compound, source, plasma energy [eV]
Pt (300 K), experimental, 6.6
Cu (unscreened Drude value), experimental, 9.04